In the laboratory, Na3NpF8 (I4/mmm, tetragonal) shows a unit cell of a = 5.41 Å, c = 10.89 Å.
In the laboratory, Cu2FeGeS4 (tetragonal) shows a unit cell of a = 5.33 Å.
According to lab measurements, NdCl3(H2O)6 (298 K) has a unit cell of c = 8.033 Å.
In the laboratory, Cu8GeSe6 (β, hexagonal) shows a unit cell of a = 7.322 Å.
According to lab measurements, Pu3Al (tetragonal SrPb3 type, partially ordered, c/a > 1) has a unit cell of a = 4.499 Å, c = 4.538 Å.
In the laboratory, AgCuSe (eucairite) shows a unit cell of a = 4.105 Å, b = 4.07 Å, c = 6.31 Å.
According to lab measurements, Sr2FeMoO6 (Fm-3m, double perovskite) has a unit cell of a = 7.888 Å.
According to lab measurements, Bi2Ca2Sr2Cu3O10 (oxygen content 10+delta; subcell) has a unit cell of a = 3.79 Å, c = 36.8 Å.
According to lab measurements, YBaCuFe0.95Mn0.05O5 (P4mm, layered perovskite, 50 K) has a unit cell of a = 3.87 Å, c = 7.636 Å.
In the laboratory, Al4C3 (R-3m) shows a unit cell of a = 3.33 Å, c = 24.89 Å.
According to lab measurements, ZnS (P63mc, wurtzite, 300 K) has a unit cell of a = 3.82 Å, c = 6.26 Å.
In the laboratory, BaCo1.2Ti1.2Fe9.6O19 (P63/mmc, ceramic, M-type hexaferrite, sintered with 3 wt% Bi2O3 and 0.50 wt% Nb2O5) shows a unit cell of a = 5.895 Å, c = 23.239 Å.
According to lab measurements, Ti0.953V0.047 (P63/mmc, α, 5 wt% V nominal) has a unit cell of a = 2.943 Å, c = 4.649 Å.
In the laboratory, Tl2BaO4 (orthorhombic) shows a unit cell of a = 10.46 Å, b = 11.93 Å, c = 3.476 Å.
In the laboratory, NaTh2(V0.5As0.5O4)3 (tetragonal zircon superstructure) shows a unit cell of a = 21.73 Å, c = 6.484 Å.
In the laboratory, Ta0.20W0.80 (Im-3m, A2 (bcc)) shows a unit cell of a = 3.188 Å.
In the laboratory, Cr3S4 (mC14, I2/m setting) shows a unit cell of a = 5.964 Å, b = 3.428 Å, c = 11.272 Å.
In the laboratory, Ta2C (β, hexagonal) shows a unit cell of c = 4.938 Å.
According to lab measurements, CuKPO4 has a unit cell of b = 9.72 Å.
According to lab measurements, Ba7.65Ga14.42Si31.93 (Pm-3n, polycrystal, type-I clathrate, 298 K) has a unit cell of a = 10.539 Å.
According to lab measurements, K2UF6 (Fm-3m, α, cubic fluorite type, unannealed, metal atoms statistically distributed) has a unit cell of a = 5.946 Å.
According to lab measurements, Ba2Ga5As5 (200 K) has a unit cell of a = 16.729 Å, b = 4.104 Å, c = 17.214 Å.
According to lab measurements, CoK(PO3)3 (R3) has a unit cell of a = 10.209 Å, c = 6.984 Å.
According to lab measurements, Na3.8Sn0.9P0.1S3.9Cl0.1 (tetragonal) has a unit cell of a = 13.804 Å, c = 27.44 Å.
In the laboratory, Ba(In0.5Pa0.5)O3 ((NH4)3FeF6 type ordered perovskite) shows a unit cell of a = 8.596 Å.
In the laboratory, PbFe2(SeO3)4 (triclinic) shows a unit cell of a = 5.232 Å, b = 6.793 Å, c = 7.644 Å.
In the laboratory, CeS2 (P4/nmm, tetragonal (pseudocubic)) shows a unit cell of a = 4.09 Å.
In the laboratory, LaB6 (cubic, CsCl type) shows a unit cell of a = 4.153 Å.
In the laboratory, NaAl(NH2)4 (monoclinic) shows a unit cell of a = 7.324 Å, b = 6.05 Å, c = 13.18 Å.
In the laboratory, SiO2 (tridymite (orthorhombic, variable a), between 100 and 200 C, a varies from 105 to 65 A) shows a unit cell of b = 5 Å, c = 8.2 Å.
According to lab measurements, UO2 (fcc, 298 K) has a unit cell of a = 5.469 Å.
According to lab measurements, RhS2 (pyrite type) has a unit cell of a = 5.585 Å.